compound	electron mobility (measured) [cm²/(V s)]
Si (lightly doped or intrinsic, 298 K)	1350